Experimental results

| composition | melting point [°C], experimental |
|---|---|
| Sb2S3 (orthorhombic) | 548 |